| formula | unit cell, lab-measured |
|---|---|
| Bi4Ti2.70Mn0.30O11.7 (layered perovskite, B2cb setting, 298 K) | a = 5.4 Å, b = 5.414 Å, c = 32.773 Å |
| CsPO3 (powder, HT (high-temperature form), Bbmm setting) | a = 13.85 Å, b = 4.64 Å, c = 6.508 Å |
| Mg2GeO4 (Fd-3m, spinel, high-pressure form) | a = 8.255 Å |
| Y0.4Ba0.6CuO2.22 (orthorhombic defect perovskite) | a = 3.818 Å, b = 3.888 Å, c = 11.667 Å |
| PrBi (Fm-3m, NaCl type) | a = 6.461 Å |
| KMg2Al5Si4O18 (P6/mcc, polycrystal, hexagonal cordierite, crystallized from glass, 298 K) | a = 9.811 Å, c = 9.47 Å |
| Bi2P4O13 | a = 11.977 Å, b = 6.878 Å, c = 13.285 Å |
| Pb2As2S5 (dufrenoysite) | a = 7.9 Å, b = 25.74 Å, c = 8.37 Å |
| Ca4.76Mg0.24(PO4)3F (powder, apatite, precipitated at 80 C, slightly nonstoichiometric) | a = 9.384 Å, c = 6.873 Å |
| RbI (Fm-3m, rock salt) | a = 7.31 Å |
| Cd0.9In0.1Cr2Se4 (Fd-3m, film, spinel) | a = 10.75 Å |
| Sc2O3 (Ia-3, cubic) | a = 9.86 Å |
| MgO (face-centered cubic) | a = 4.21 Å |
| LaYbS3 (β, NdYbS3 type) | a = 12.604 Å, b = 9.493 Å, c = 3.914 Å |
| Ca(NH3)6Br2 (Fm-3m, K2PtCl6 type (J1_1)) | a = 10.73 Å |
| SiO2 (P3121, α-quartz) | a = 4.912 Å, c = 5.403 Å |
| CeAsO4 (gasparite, monazite type, natural mineral) | a = 6.937 Å, b = 7.137 Å, c = 6.738 Å |
| Ba3Zn2Fe24O41 (Z-type hexaferrite) | a = 5.88 Å, c = 52.37 Å |
| NaAl3(SO4)2(OH)6 (natroalunite, rhombohedral) | a = 6.974 Å, c = 16.69 Å |
| Ca4(CO3)Si6Al6O24 (I4/m, meionite) | a = 12.23 Å |
| Ba4Pr7(Si12N23O)(BN3) | a = 12.257 Å, c = 5.448 Å |
| Ta3B2 (tetragonal) | c = 3.284 Å |
| CeZn (Pm-3m, CsCl type, 298 K) | a = 3.696 Å |
| BiFe0.98Mn0.02O3 (film, Pnma, on 40 nm Sr2Bi4Ti5O18 buffer, minority phase with R3c) | a = 5.613 Å, b = 15.718 Å, c = 11.118 Å |
| Mg4SiN4 (12R) | a = 3.442 Å, c = 31.326 Å |
| Ba10(AsO4)6Cl2 (P63/m, apatite) | a = 10.54 Å, c = 7.73 Å |
| Ca9In(PO4)7 (trigonal, low-temperature modification) | c = 37.26 Å |
| AlAsO4 (tetragonal, synthesized at 9 GPa and 900 C) | a = 4.359 Å, c = 2.815 Å |
| ErBa2Cu3O7 (orthorhombic 123 structure, oxygen content 7-δ) | a = 3.812 Å, b = 3.851 Å, c = 11.626 Å |
| Ti3Al (P63/mmc, DO19) | a = 5.77 Å, c = 4.62 Å |
| KCrS2 (R-3m, F5_1 type) | a = 3.62 Å, c = 21.2 Å |
| Mg4.7Fe2.3Si8O22(OH)2 (cummingtonite) | a = 9.51 Å, b = 18.19 Å, c = 5.33 Å |